Experimental results

compound, source, bulk modulus [GPa]
"MgSiO3 (Pnma, bridgmanite, isothermal)", experimental, 257
"Re (fourth-order Birch equation fit, zero pressure)", experimental, 365
"LuFe2O4 (R-3m, powder, Birch-Murnaghan fit, B0' fixed at 4, 373 K)", experimental, 140
"PbBi2S4 (galenobismutite, third-order Birch-Murnaghan fit to 20.9 GPa)", experimental, 51